MnPS3 (one of three inequivalent bond pairs in MS6 octahedron, for Mn-S) | experimental | bond length 2.6 Å
TiO2 (P42/mnm, rutile, metal-metal distance along c axis, undistorted rutile, for Ti-Ti, along c) | experimental | bond length 3 Å
KI (for K-I, 298 K) | experimental | bond length 3.5 Å
Ca(OH)2 (CdX2 type (layered), for Ca-O) | experimental | bond length 2.4 Å